Reported measurements

formula, source, superconducting temperature [K]
In2Mo6Te6, experimental, 2.6
Bi2Sr2Ca2Cu3O10, experimental, 108
"Nb3Al (Im-3m, A-2 (bcc), disordered, converted from A-15)", experimental, 3.1
"Cu0.5Tl0.5Ba2Ca2Cu3O10 (polycrystal, 1223, oxygen-deficient (O10-delta), no BaSnO3 added)", experimental, 116
Y0.5La0.5Ba2Cu3O7, experimental, 87
"Bi2Sr2CuO6 (n=1, approximate, zero resistance)", experimental, 10
YBa2Cu2.85Sn0.15O7, experimental, 90
"YBa2Cu3O6.37 (midpoint, as quenched, Cu-O chains disordered, p = 0.058 per CuO2)", experimental, 13
PbMo6S8 (Chevrel phase), experimental, 15
"Bi2Sr2CuO6 (2201, oxygen content unspecified (Oy))", experimental, 10
BaPb0.75Bi0.25O3, experimental, 14
Rh2Te, experimental, 0.49